Reported measurements

Fe0.302Ni0.698 | experimental | saturation moment per atom 1.304 μB
Co0.833Cr0.167 (extrapolated to 0 K from magnetisation) | experimental | saturation moment per atom 0.64 μB
Fe0.9Rh0.1 (extrapolated to 0 K) | experimental | saturation moment per atom 2.32 μB
Ni (fcc, 0 K) | experimental | saturation moment per atom 0.606 μB
CrTe | experimental | saturation moment per atom 1.2 μB
LiFe5O8 (spinel, 0 K) | experimental | saturation moment per atom 0.34 μB
Zn0.978Mn0.022O (printed per dopant cation) | experimental | saturation moment per atom 0.00176 μB
BiMnO3 (film, thin film) | experimental | saturation moment per atom 0.44 μB